Laboratory data

As measured, Ce0.8Nd0.2Al2 is found to have a Curie-Weiss temperature of -14 K.
UAs2 (P4/nmm, Cu2Sb type) was studied experimentally, and its Curie-Weiss temperature equals 34 K.
DyBa2Cu3O7 (oxygen content 6+delta) was studied experimentally, and its Curie-Weiss temperature equals -16 K.
As measured, HoB66 is found to have a Curie-Weiss temperature of -5 K.
As measured, LaSrCoO4 (powder, K2NiF4 type, Curie-Weiss fit above 600 K) is found to have a Curie-Weiss temperature of -1400 K.
Gd2O2Bi (I4/mmm, ThCr2Si2 type) was studied experimentally, and its Curie-Weiss temperature equals -25 K.
Sr6.1Ca3.3Bi0.1Y0.3Cu16.4O29 (Curie-Weiss term of unpaired chain Cu spins, fitted with constant and dimer terms, along c) was studied experimentally, and its Curie-Weiss temperature equals -3.6 K.
DyGa2 (P6/mmm) was studied experimentally, and its Curie-Weiss temperature equals -6 K.